Measured properties

Experiment gives FeAs2 (for Fe-As) a bond length of 2.36 Å.
Experiments find that Li2CeN2 (P-3m1, for Ce-N) has a bond length of 2.53 Å.
Experiment gives Mg2SiO4 (Fd-3m, γ (spinel), average silicon-oxygen distance, for Si-O) a bond length of 1.655 Å.
Experiments find that KIrBr5NO(H2O) (Pnma, trans to NO, for Ir-Br) has a bond length of 2.419 Å.
Experiment gives BaTiO3 (tetragonal perovskite, longest, one of six bonds, for Ti-O, 298 K) a bond length of 2.17 Å.
Experiment gives Al4.5Si1.5O9.75 (Pbam, 3/2-mullite, tetrahedral T*-O1, partly occupied site, average structure, for (Al,Si)-O) a bond length of 1.814 Å.
Experiment gives ErBa2Cu3O7 (Pmmm, orthorhombic, rare earth to O(3) bond, for Er-O) a bond length of 2.355 Å.
Experiments find that Mg2SiO4 (Pnma, olivine (forsterite), M2 site, polyhedron mean, for Mg-O) has a bond length of 2.133 Å.